Measured properties

Experiments find that ZnF2(Pb5(CrO4)3SiO4)2 (P-1, hemihedrite, Cr(3)-O(9), for Cr-O) has a bond length of 1.6 Å.
Experiment gives Pb4Fe3O8Cl (P4/mmm, hematophanite, Pb(1) site, shortest, for Pb-O) a bond length of 2.4 Å.
Experiment gives NaIO4 (I41/a, scheelite type, for Na-O) a bond length of 2.5 Å.
Experiment gives NaNH2 (Fddd, orthorhombic, for Na-N) a bond length of 2.4 Å.
Experiment gives Th2Co7 (P63/mmc, powder, α, Ce2Ni7 type, for Th-Co) a bond length of 2.8 Å.
Experiments find that MgAl2O4 (Fd-3m, spinel, tetrahedral site, for Mg-O, 693 K) has a bond length of 1.9 Å.
Experiment gives TiO2 (Pbca, brookite, Ti-O(IIc) bond, for Ti-O, 698 K) a bond length of 1.9 Å.
Experiment gives ZrB2 (P6/mmm, AlB2 type, for B-B) a bond length of 1.8 Å.
Experiments find that K2SnO3 (Pnma, shortest of several K-O distances, for K-O) has a bond length of 2.6 Å.
Experiment gives PbMo6Se8 (rhombohedral, intracluster d1, longer Mo-Mo bond in Mo6 octahedron, for Mo-Mo) a bond length of 2.7 Å.
Experiment gives Cu10.4Hg1.6Sb4S12 (I-43m, schwatzite (mercurian tetrahedrite), for Sb-S) a bond length of 2.5 Å.
Experiments find that Tl2Mo6Te6 (P63/m, Tl2Mo6Se6 type, within Mo3 triangle, for Mo-Mo) has a bond length of 2.7 Å.